{"formula": "SmOOH (monoclinic)", "source": "experimental", "monoclinic angle β [°]": 108.6}
{"formula": "Na2CuP1.5As0.5O7 (powder, monoclinic, 293 K)", "source": "experimental", "monoclinic angle β [°]": 115}
{"formula": "(H2GaNH2)3 (monoclinic, 106 K)", "source": "experimental", "monoclinic angle β [°]": 110.84}
{"formula": "Mg2MnO2(BO3) (pinakiolite)", "source": "experimental", "monoclinic angle β [°]": 95.63}
{"formula": "ZrS3 (ZrSe3 type, possibly slightly S-deficient, 298 K)", "source": "experimental", "monoclinic angle β [°]": 97.15}
{"formula": "Er2(OH)5NO3(H2O)1.5 (powder, monoclinic, approximate value)", "source": "experimental", "monoclinic angle β [°]": 92.5}
{"formula": "Na2GeS3 (monoclinic)", "source": "experimental", "monoclinic angle β [°]": 115.7}
{"formula": "Mn2Ru(CN)6(H2O)8 (monoclinic)", "source": "experimental", "monoclinic angle β [°]": 98.8}